For NbNi₂Ga, the forbidden gap is zero.

With a forbidden gap of 3.4 eV, Ba0.5Sr0.5Nb2O6 is a wide-gap material.